Measured properties

formula	heat of fusion (measured) [kcal/mol]
ZrCl4 (under its own vapour pressure)	12
Ce	1.3
As2Se3	9.75
ReF5	1.107
Yb	1.8
KO2	3.92
SnTe	8
NaCN (I)	4